- Ga0.47In0.53As (InAs-type mode): zone-centre LO phonon (lab-measured) 235 cm⁻¹
- GaN (P63mc, film, wurtzite, A1, Mg-doped, on sapphire): zone-centre LO phonon (lab-measured) 739 cm⁻¹
- SrCl2 (Fm-3m, fluorite, F1u mode): zone-centre LO phonon (lab-measured) 228 cm⁻¹
- ZnS0.072Se0.928 (lower-frequency of two LO modes): zone-centre LO phonon (lab-measured) 250 cm⁻¹
- GaN (F-43m, film, zincblende, low temperature, on GaAs(001), zero-pressure value from fit): zone-centre LO phonon (lab-measured) 743 cm⁻¹
- RbI: zone-centre LO phonon (lab-measured) 106 cm⁻¹
- InN (P63mc, wurtzite, E1): zone-centre LO phonon (lab-measured) 592 cm⁻¹
- CdTe (293 K): zone-centre LO phonon (lab-measured) 167 cm⁻¹